Measured properties

Al2O3 (ceramic, >99.8% purity, grain size 1.75 um) by measurement -> Vickers hardness 2000 kgf/mm²
ZnCr2S4 (Fd-3m, kalininite, spinel, 50 g load; natural mineral with minor Cu, V and Sb) by measurement -> Vickers hardness 468 kgf/mm²
Si3N4 (ceramic, approximate) by measurement -> Vickers hardness 2030 kgf/mm²
Cr2N (film, ion-plated coating, 2-8 um thick) by measurement -> Vickers hardness 3200 kgf/mm²
Pd (commercial purity, annealed at 1100 C) by measurement -> Vickers hardness 44 kgf/mm²
Al87Y8Ni5 (amorphous) by measurement -> Vickers hardness 300 kgf/mm²